Values from experiment

Experiments find that Ru has a Young's modulus of 432 GPa.
Experiments find that Al2O3 has a Young's modulus of 430 GPa.
Experiments find that B4.3C (773 K) has a Young's modulus of 420 GPa.
Experiment gives Pt (polycrystal, rod, 291 K) a Young's modulus of 167.5 GPa.